Experiment gives Si (acceptor, 0/- transition, for interstitial C-substitutional P pair) a defect level below the conduction band of 0.38 eV.
Experiment gives Si (donor, approximate value, for P) a defect level below the conduction band of 0.05 eV.
Experiment gives Si (quenched, float zone, for Pt) a defect level below the conduction band of 0.3 eV.
Experiment gives SiC (6H, acceptor, Si site, for V) a defect level below the conduction band of 0.7 eV.